Measured properties

GdMo6S8 (Chevrel phase, rhombohedral) | lab-measured | magnetic order antiferromagnetic
BiFeO3 (rhombohedrally distorted perovskite, weak ferromagnetism from spin canting) | lab-measured | magnetic order antiferromagnetic
Au4V (ordered) | lab-measured | magnetic order ferromagnetic
PuH2.42 (Fm-3m, fluorite type, cubic β) | lab-measured | magnetic order ferromagnetic
Ni2MnGa0.88Cu0.12 (martensite, 330 K) | lab-measured | magnetic order ferromagnetic
Co91P9 (amorphous, chemically deposited, 9 at.% P) | lab-measured | magnetic order ferromagnetic
Ni2MnGa (tetragonal martensite) | lab-measured | magnetic order ferromagnetic
Rb2MnBr4(H2O)2 | lab-measured | magnetic order antiferromagnetic
FeF3 (Fd-3m, powder, pyrochlore, noncollinear, spins along cubic [111] directions) | lab-measured | magnetic order antiferromagnetic
HgPdF4 (Pa-3, powder) | lab-measured | magnetic order antiferromagnetic
Fe5Th | lab-measured | magnetic order ferromagnetic
MnO2 (P42/mnm, rutile, spiral spin structure) | lab-measured | magnetic order antiferromagnetic
Co2Cr0.6Fe0.4Al (full Heusler) | lab-measured | magnetic order ferromagnetic
V2WO6 (P42/mnm, trirutile, preliminary, same magnetic structure as Cr2WO6, 4.2 K) | lab-measured | magnetic order antiferromagnetic
YTiO3 (Pnma, distorted perovskite, GdFeO3-type) | lab-measured | magnetic order ferromagnetic
CoAl2O4 (Fd-3m, spinel) | lab-measured | magnetic order antiferromagnetic
DyFeO3 (Pnma, distorted perovskite) | lab-measured | magnetic order antiferromagnetic
Ca2RuO4 (G-type) | lab-measured | magnetic order antiferromagnetic
FeAsO4 (powder, incommensurate magnetic structure, 4.2 K) | lab-measured | magnetic order antiferromagnetic
Sm (nine-layer stacking, below 14 K, moments parallel to c-axis) | lab-measured | magnetic order antiferromagnetic
CuBrCa2Ta3O10 (P4/mmm) | lab-measured | magnetic order antiferromagnetic
Mn2N0.98 (Pbcn, ζ, α-PbO2 type, noncollinear) | lab-measured | magnetic order antiferromagnetic
TbVO4 (zircon type (orthorhombic below Jahn-Teller transition)) | lab-measured | magnetic order antiferromagnetic
GdBi | lab-measured | magnetic order antiferromagnetic
Fe0.69Ti0.31 | lab-measured | magnetic order ferromagnetic
CeC2 | lab-measured | magnetic order antiferromagnetic
SmCo12B6 | lab-measured | magnetic order ferromagnetic
Er0.187Ho0.813Rh4B4 (reentrant superconductor, ferromagnetic below lower transition) | lab-measured | magnetic order ferromagnetic
IrMnGa (F-43m, C1_b half-Heusler) | lab-measured | magnetic order antiferromagnetic
Mn0.1Co0.9F2 | lab-measured | magnetic order antiferromagnetic
Sr2CrWO6 (B-site ordered perovskite) | lab-measured | magnetic order ferrimagnetic
NdOs4P12 (filled skutterudite) | lab-measured | magnetic order ferromagnetic